Laboratory data

| formula | activation energy of diffusion [eV], experimental |
|---|---|
| Si (low dopant concentration, for As) | 4.2 |